Researchers measured Co(NH3)6HgCl5 (Pnma) and found that its density is 2.7 g/cm³.

Researchers measured Cu2SnS3 (cubic, X-ray density from lattice parameters) and found that its density is 4.7 g/cm³.

Researchers measured Sb2S3 (stibnite) and found that its density is 4.6 g/cm³.

When CsI (Na- or Tl-activated scintillator) is measured, the density is 4.5 g/cm³.

Researchers measured ScB2 (P6/mmm, AlB2 type, 298 K) and found that its density is 3.7 g/cm³.

Researchers measured Ca3(PO4)2 (α) and found that its density is 2.9 g/cm³.

Researchers measured Mg(ClO3)2(H2O)6 (298 K) and found that its density is 1.8 g/cm³.

When Be3Al2Si6O18 (beryl, from specific gravity) is measured, the density is 2.8 g/cm³.

Researchers measured K2ZrF6 (monoclinic) and found that its density is 3.6 g/cm³.

When BaFeF4 (Cmc21) is measured, the density is 4.7 g/cm³.

Researchers measured Sn (specific gravity, 1807 data) and found that its density is 7.3 g/cm³.

Researchers measured SiO2 (Fd-3m, high (β) cristobalite, high-temperature form) and found that its density is 2.2 g/cm³.

Researchers measured CaAl2Si2O8 (anorthite, from specific gravity) and found that its density is 2.8 g/cm³.

When Pd2B (Pnnm, anti-CaCl2 type, calculated from lattice constants) is measured, the density is 9.9 g/cm³.

Researchers measured Al2O3 (polycrystal, commercial continuous fibre, 20 um diameter) and found that its density is 4 g/cm³.

Researchers measured MoSi2 (tetragonal, theoretical density) and found that its density is 6.2 g/cm³.

When NaCa2Al5Si5O20(H2O)6 (thomsonite, natural mineral, specific gravity) is measured, the density is 2.3 g/cm³.

Researchers measured In2Te3 (385 K) and found that its density is 5.9 g/cm³.

When UN2 is measured, the density is 12 g/cm³.

When NaReO4 (298 K) is measured, the density is 5.4 g/cm³.

When NaI (undoped) is measured, the density is 3.7 g/cm³.

Researchers measured Al (cast) and found that its density is 2.7 g/cm³.

When NaAlSi2O6(H2O) (analcime, printed as specific gravity) is measured, the density is 2.3 g/cm³.

When B (amorphous) is measured, the density is 2.4 g/cm³.